Measured properties

Task: give the experimental result for Cu ((111) face, initial heat, for CO).
Answer: heat of adsorption 12 kcal/mol

Q: What heat of adsorption has been measured for K0.66Na0.26(AlO2)(SiO2)1.31 (zeolite X, zero coverage, evacuated at 400 C, partly decationized, for C2H6)?
A: 6.4 kcal/mol.

Q: What heat of adsorption has been measured for Cr (initial heat, low coverage, for H2)?
A: 45 kcal/mol.

Task: give the experimental result for W (desorption energy, for H).
Answer: heat of adsorption 67 kcal/mol